CuTe (298 K) | measured | formation enthalpy -6 kcal/mol
PrBr3 (298 K) | measured | formation enthalpy -225 kcal/mol
Cs2UO4 | measured | formation enthalpy -458.9 kcal/mol
Fe4N (γ' face-centred cubic) | measured | formation enthalpy -2.6 kcal/mol
Ca5(PO4)3F (fluoroapatite, 298 K) | measured | formation enthalpy -1640.7 kcal/mol
GeS (crystalline, 298 K) | measured | formation enthalpy -18.2 kcal/mol
Cu2Sb | measured | formation enthalpy -2.75 kcal/mol
FeSe (precipitated, 298 K) | measured | formation enthalpy -16.5 kcal/mol